Laboratory data

Researchers measured UO3 (α, hexagonal) and found that its density is 8.3 g/cm³. When Ca2.85Mg0.06Fe0.03Al0.05Si0.92S0.04O5 (powder, M1 monoclinic, X-ray density) is measured, the density is 3.149 g/cm³.